Laboratory data

[experimental] SiO2 (amorphous, quartz fiber): linear thermal expansion coefficient = 0.54 10⁻⁶/K
[experimental] Cu2Se (orthorhombic, phase coexisting with AgCuSe in Ag0.4Cu1.6Se crystal, along c, 295 to 373 K): linear thermal expansion coefficient = 26.974 10⁻⁶/K
[experimental] Si3N4 (ceramic, re-sintered, porosity below 0.2%): linear thermal expansion coefficient = 3.55 10⁻⁶/K
[experimental] LiAlSiO4 (eucryptite, along c): linear thermal expansion coefficient = -17.6 10⁻⁶/K
[experimental] ZrB2 (ceramic, mean up to the stated temperature): linear thermal expansion coefficient = 7 10⁻⁶/K
[experimental] Si3N4 (ceramic, 1172 K): linear thermal expansion coefficient = 2.61 10⁻⁶/K
[experimental] MgAl2O4 (Fd-3m, spinel, 373 to 1373 K): linear thermal expansion coefficient = 9.2 10⁻⁶/K
[experimental] AlN (ceramic, 98% AlN): linear thermal expansion coefficient = 4.6 10⁻⁶/K
[experimental] SrTiO3 (mean over a temperature range): linear thermal expansion coefficient = 9.4 10⁻⁶/K
[experimental] Mg (hcp, 293 to 373 K): linear thermal expansion coefficient = 25.2 10⁻⁶/K
[experimental] Al6Si2O13 (mullite, 298 to 1273 K): linear thermal expansion coefficient = 5.13 10⁻⁶/K
[experimental] BaCo0.4Fe0.4Zr0.1Y0.1O3 (oxygen-nonstoichiometric (3-δ), may include chemical expansion, 573 to 973 K): linear thermal expansion coefficient = 21.6 10⁻⁶/K